When ThC0.76 (disordered B1, disordered, at order-disorder transition, 1020 K) is measured, the linear thermal expansion coefficient is 18.4 10⁻⁶/K.
When Si (298 to 673 K) is measured, the linear thermal expansion coefficient is 3.35 10⁻⁶/K.
Researchers measured Cu (along a) and found that its linear thermal expansion coefficient is 17 10⁻⁶/K.
When (ZrO2)0.97(Y2O3)0.03 (ceramic, tetragonal, 3 mol% Y2O3 TZP, hot isostatically pressed, 373 to 773 K) is measured, the linear thermal expansion coefficient is 10.7 10⁻⁶/K.
Researchers measured Pd (Fm-3m, fcc, 273 to 773 K) and found that its linear thermal expansion coefficient is 12.8 10⁻⁶/K.
Researchers measured Ca(OH)2 (P-3m1, portlandite, CdI2 type, in the basal plane, 293 to 373 K) and found that its linear thermal expansion coefficient is 10 10⁻⁶/K.
When LiYF4 (Nd-doped, along a, 300 K) is measured, the linear thermal expansion coefficient is 13 10⁻⁶/K.
When BaNdCo2O6 (double perovskite, oxygen-deficient (O6-delta), wide-range average, may include chemical expansion, 353 to 1173 K) is measured, the linear thermal expansion coefficient is 21.5 10⁻⁶/K.
Researchers measured Sn (300 K) and found that its linear thermal expansion coefficient is 21.2 10⁻⁶/K.
Researchers measured Mg2TiO4 (298 to 773 K) and found that its linear thermal expansion coefficient is 10.1 10⁻⁶/K.
When ZrC (ceramic, mean up to this temperature) is measured, the linear thermal expansion coefficient is 6.1 10⁻⁶/K.
When Al2O3 (ceramic, 96% purity, 298 to 673 K) is measured, the linear thermal expansion coefficient is 7.2 10⁻⁶/K.
When TlCl (Pm-3m, 300 K) is measured, the linear thermal expansion coefficient is 52.7 10⁻⁶/K.
Researchers measured Ge (293 K) and found that its linear thermal expansion coefficient is 6.09 10⁻⁶/K.
Researchers measured Al2O3 (ceramic, α, grain size 105 nm) and found that its linear thermal expansion coefficient is 8.9 10⁻⁶/K.
Researchers measured Fe and found that its linear thermal expansion coefficient is 11.49 10⁻⁶/K.
When MgGa2O4 (spinel, 298 K) is measured, the linear thermal expansion coefficient is 6 10⁻⁶/K.
When NH4Cl (solid, 304.8 K) is measured, the linear thermal expansion coefficient is 57.22 10⁻⁶/K.
When HfB2 (293 to 1373 K) is measured, the linear thermal expansion coefficient is 5.73 10⁻⁶/K.
Researchers measured W (2273 K) and found that its linear thermal expansion coefficient is 7.26 10⁻⁶/K.
When USi3 (293 to 523 K) is measured, the linear thermal expansion coefficient is 13.4 10⁻⁶/K.
When BN (hexagonal, graphite-like, in the basal plane, 293 K) is measured, the linear thermal expansion coefficient is -2.8 10⁻⁶/K.
Researchers measured LaCo0.7Fe0.1Ni0.2O3 (oxygen-nonstoichiometric (3-δ), may include chemical expansion, 298 to 1100 K) and found that its linear thermal expansion coefficient is 18.6 10⁻⁶/K.
Researchers measured Mg (173 to 293 K) and found that its linear thermal expansion coefficient is 24 10⁻⁶/K.
When Y3Al5O12 (Ia-3d) is measured, the linear thermal expansion coefficient is 9.3 10⁻⁶/K.
When SiC (ceramic, hot isostatically pressed, 303 to 1273 K) is measured, the linear thermal expansion coefficient is 3.5 10⁻⁶/K.
When Cu (99.99% Cu, 293 K) is measured, the linear thermal expansion coefficient is 16.8 10⁻⁶/K.
When Ta (1200 K) is measured, the linear thermal expansion coefficient is 7.53 10⁻⁶/K.
Researchers measured TiB2 (CVD coating material, 298 K) and found that its linear thermal expansion coefficient is 6.6 10⁻⁶/K.
When WSi2 (ceramic, mean up to the upper temperature) is measured, the linear thermal expansion coefficient is 7.8 10⁻⁶/K.
When SiC (ceramic, β) is measured, the linear thermal expansion coefficient is 4.3 10⁻⁶/K.
When Cr (bcc) is measured, the linear thermal expansion coefficient is 6.12 10⁻⁶/K.